Na6Si3S8O
Band gap: 3.57 eV

Na2In2GeSe6
Band gap: 2.47 eV